Reported measurements

## Cr2O3 (R-3c, eskolaite, isotropic average, 298 K)
Measured results
shear modulus: 123.2 GPa

## Al2O3 (ceramic, grain size 10-12 microns)
Measured results
shear modulus: 144.3 GPa

## ZrC
Measured results
shear modulus: 170 GPa

## Al
Measured results
shear modulus: 24.7 GPa

## Sm3Ga5O12 (Ia-3d, garnet, cubic, Hill average of single-crystal constants, 293 K)
Measured results
shear modulus: 85.06 GPa

## AlN (ceramic, hot-pressed)
Measured results
shear modulus: 126 GPa

## CaO (isotropic average, 300 K)
Measured results
shear modulus: 80.59 GPa

## Mn2SiO4 (isotropic average, 300 K)
Measured results
shear modulus: 54.5 GPa